{"formula": "YBa2Cu3O6.95 (polycrystal, orthorhombic-I)", "source": "lab-measured", "unit cell": "a = 3.82 Å, b = 3.89 Å, c = 11.69 Å"}
{"formula": "Cu0.84Al0.16", "source": "lab-measured", "unit cell": "a = 3.65 Å"}
{"formula": "Nb0.815Sn0.185 (Pm-3n, beta-W type, Nb-rich, 81.5 at.% Nb)", "source": "lab-measured", "unit cell": "a = 5.28 Å"}
{"formula": "NH4ScF4 (tetragonal, KAlF4 type)", "source": "lab-measured", "unit cell": "a = 4.06 Å, c = 6.67 Å"}
{"formula": "Bi2Sr2CaCu2O8 (film, Bi-2212)", "source": "lab-measured", "unit cell": "c = 30.7 Å"}
{"formula": "PbS (cubic)", "source": "lab-measured", "unit cell": "a = 5.94 Å"}
{"formula": "FeCo2O4 (Fd-3m, spinel)", "source": "lab-measured", "unit cell": "a = 8.25 Å"}
{"formula": "CoCO3 (R-3c, G0_1)", "source": "lab-measured", "unit cell": "a = 4.66 Å, c = 14.96 Å"}
{"formula": "Cu3N (Pm-3m, anti-ReO3)", "source": "lab-measured", "unit cell": "a = 3.82 Å"}
{"formula": "Al3Fe (monoclinic)", "source": "lab-measured", "unit cell": "a = 15.49 Å, b = 8.08 Å, c = 12.48 Å"}
{"formula": "HfS2 (hexagonal)", "source": "lab-measured", "unit cell": "a = 3.63 Å, c = 5.86 Å"}
{"formula": "Sn4Bi2Se7 (cubic, 130 K)", "source": "lab-measured", "unit cell": "a = 5.93 Å"}